composition & method & hole mass [m_e] \\
\hline
ZnS (P63mc, wurtzite, 300 K) & experiment & 0.7 \\
GaSb (B along [100], heavy holes) & experiment & 0.26 \\
GaAs (F-43m, zincblende, density-of-states, recommended value, light holes, 300 K) & experiment & 0.076 \\
GaAs (along [100], heavy holes, 298 K) & experiment & 0.33 \\
GaSb (F-43m, zinc-blende, heavy holes) & experiment & 0.32 \\
Si (Fd-3m, diamond, light holes, 300 K) & experiment & 0.153 \\
InSb (cubic, heavy holes) & experiment & 0.42 \\